Experimental results

PtSb2 (Pa-3, pyrite, approximate value, 300 K) | measured | hole mobility 0.04 m²/(V s)
Ge (photoexcited holes under room-temperature background radiation, Cu-doped, donors 1.7e13, acceptors 2.2e15 cm-3, Hall, 4 K) | measured | hole mobility 17.8 m²/(V s)
AlSb (lightly doped, 298 K) | measured | hole mobility 0.04 m²/(V s)
Si (Fd-3m, diamond, intrinsic, drift, 300 K) | measured | hole mobility 0.048 m²/(V s)
InAs (nearly intrinsic, 300 K) | measured | hole mobility 0.046 m²/(V s)
Si (p-type, 300 K) | measured | hole mobility 0.05 m²/(V s)
Ge (corrected for carrier velocity spread, 300 K) | measured | hole mobility 0.19 m²/(V s)
Si (high-quality, intrinsic, 298 K) | measured | hole mobility 0.045 m²/(V s)
InAs (298 K) | measured | hole mobility 0.03 m²/(V s)
ZnTe (p-type, 300 K) | measured | hole mobility 0.01 m²/(V s)
Si (intrinsic, drift, 300 K) | measured | hole mobility 0.05 m²/(V s)
CdS (intrinsic, 300 K) | measured | hole mobility 0.002 m²/(V s)